| composition | unit cell, experimental |
|---|---|
| BiAl3(PO4)2(OH)6 (waylandite) | c = 16.343 Å |
| Ag2CdGeS4 (orthorhombic, Pmn2_1) | c = 6.587 Å |
| Nd2Co7H2.7 | a = 5.069 Å, c = 26.286 Å |
| NiO (film, Al-doped, 6.5 at.% Al, sputtered, annealed 400 C) | a = 4.21 Å |